Measurements on Ho3Ga5O12 (garnet, 300 K) yield a thermal conductivity of 6.5 W/(m K). By experiment, one obtains for NiO (ceramic, corrected to zero porosity, 1073 K) a thermal conductivity of 4.605 W/(m K). Measurements on ZrC (273 K) yield a thermal conductivity of 41.8 W/(m K). By experiment, one obtains for BeO (473 K) a thermal conductivity of 164.9 W/(m K). Measurements on ZrO2 (978 K) yield a thermal conductivity of 1.8 W/(m K). By experiment, one obtains for Mg2Al4Si5O18 (cordierite, 298 to 573 K) a thermal conductivity of 4 W/(m K). By experiment, one obtains for Al2O3 (ceramic, 99.5% pure) a thermal conductivity of 25 W/(m K). By experiment, one obtains for CoSi (along [210], 1600 K) a thermal conductivity of 19.4 W/(m K).